Measured properties

composition	vacancy formation energy (measured) [kJ/mol]
Al (for Al)	68
Au (for Au)	96.37
Mo	300
Mo (Im-3m, bcc)	289
Fe	154
Au	91